Reported measurements

[experimental] BaTiO3 (tetragonal, clamped, in the basal plane): static permittivity = 2300
[experimental] Bi6Zn2Ta4O21 (β, low-temperature phase (L-BZT), microwave frequency, approximate): static permittivity = 66.3
[experimental] K0.47Na0.53NbO3 (at 1 MHz, pseudocubic direction, along [100], 298 K): static permittivity = 600
[experimental] BaTi0.95Zr0.05O3 (ceramic, poled piezoelectric ceramic, eps33 along poling axis): static permittivity = 1400